Task: give the experimental result for Fe0.715Ni0.285 (fcc).
Answer: magnetic order ferromagnetic

Q: What magnetic order has been measured for La2CuO4 (T, Cu sublattice)?
A: antiferromagnetic.

Q: What magnetic order has been measured for NaMnF3 (perovskite)?
A: antiferromagnetic.

Task: give the experimental result for Er2Ba4Cu7O15 (R2-4-7 structure, quasi 3-D ordering of Er moments).
Answer: magnetic order antiferromagnetic

Q: What magnetic order has been measured for NdTe?
A: antiferromagnetic.

Q: What magnetic order has been measured for TbSb (MnO-type magnetic structure)?
A: antiferromagnetic.

Q: What magnetic order has been measured for Tb (planar ferromagnet)?
A: ferromagnetic.

Task: give the experimental result for HfFe2 (P63/mmc, λ1 (MgZn2 type)).
Answer: magnetic order ferromagnetic